{"formula": "PuMn2 (Fd-3m, Cu2Mg type, Pu-rich, for Pu-Mn)", "source": "experimental", "bond length [Å]": 3.023}
{"formula": "(NH4)2TeCl6 (for Te-Cl)", "source": "experimental", "bond length [Å]": 2.538}
{"formula": "KOsF6 (for Os-F)", "source": "experimental", "bond length [Å]": 1.882}
{"formula": "Hg2.86AsF6 (average spacing within mercury chains, for Hg-Hg)", "source": "experimental", "bond length [Å]": 2.64}
{"formula": "Mg2SiO4 (Pnma, forsterite, mean over Mg(1) octahedron, for Mg-O, 298 K)", "source": "experimental", "bond length [Å]": 2.093}
{"formula": "Tl2Ba2Ca2Cu3O10 (I4/mmm, powder, short bonds, disordered oxygen in TlO layer, for Tl-O)", "source": "experimental", "bond length [Å]": 2}
{"formula": "RuSb2 (Pnnm, powder, marcasite, two of the six bonds, for Ru-Sb)", "source": "experimental", "bond length [Å]": 2.628}
{"formula": "BN (zincblende, for B-N, 298 K)", "source": "experimental", "bond length [Å]": 1.565}
{"formula": "KCl (for K-Cl)", "source": "experimental", "bond length [Å]": 3.14}
{"formula": "Cr(NH3)3(O2)2 (Pnma, orthorhombic, shortest of three, Cr in 4-fold position, for Cr-N)", "source": "experimental", "bond length [Å]": 2.08}
{"formula": "BiRe2O6 (C2/c, shortest of three distinct Bi-O distances, for Bi-O)", "source": "experimental", "bond length [Å]": 2.129}
{"formula": "Se (amorphous, for Se-Se)", "source": "experimental", "bond length [Å]": 2.34}
{"formula": "MnSe (F-43m, sphalerite (B3), for Mn-Se)", "source": "experimental", "bond length [Å]": 2.546}
{"formula": "Zn2P2O7 (C2/c, α, mean over first five-coordinated metal site, for Zn-O, 298 K)", "source": "experimental", "bond length [Å]": 2.03}
{"formula": "KMg3AlSi3O10(OH)2 (phlogopite, K taken as 6-coordinated, for K-O)", "source": "experimental", "bond length [Å]": 2.99}
{"formula": "Cu2Te (for Cu-Te)", "source": "experimental", "bond length [Å]": 2.67}